Reported measurements

MgO (cubic) was studied experimentally, and its unit cell equals a = 4.2 Å.

Cu2ZnGeS4 (tetragonal) was studied experimentally, and its unit cell equals c = 10.54 Å.

As measured, La2Sn2O7 (Fd-3m, powder, pyrochlore) is found to have a unit cell of a = 10.7 Å.

NH4NCS (monoclinic, 298 K) was studied experimentally, and its unit cell equals a = 4.3 Å, b = 7.2 Å, c = 13 Å.

As measured, Ga (298 K) is found to have a unit cell of a = 4.52 Å, b = 4.52 Å, c = 7.66 Å.

As measured, Ag2Hg3 (moschellandsbergite) is found to have a unit cell of a = 10.04 Å.

Ag2Se (α, orthorhombic) was studied experimentally, and its unit cell equals b = 7.06 Å.

As measured, VO2 (M3) is found to have a unit cell of a = 4.5 Å, b = 2.89 Å, c = 4.61 Å.

Na2ThF6 (δ) was studied experimentally, and its unit cell equals a = 6.15 Å, c = 7.37 Å.

As measured, Fe3B (low-temperature phase, metastable phase) is found to have a unit cell of a = 8.65 Å.

TeF4 (orthorhombic) was studied experimentally, and its unit cell equals a = 5.36 Å, b = 6.22 Å, c = 9.64 Å.

Ta2C (P-3m1, hcp) was studied experimentally, and its unit cell equals a = 3.1 Å, c = 4.94 Å.

As measured, CrOCl is found to have a unit cell of a = 3.84 Å, b = 3.2 Å.

HgAl2Se4 (defect chalcopyrite) was studied experimentally, and its unit cell equals c = 10.72 Å.

Fe5N2 (P6322, siderazot) was studied experimentally, and its unit cell equals a = 4.68 Å, c = 4.37 Å.

As measured, Ir3Si (I4/mcm, SeTl type) is found to have a unit cell of a = 5.22 Å, c = 7.93 Å.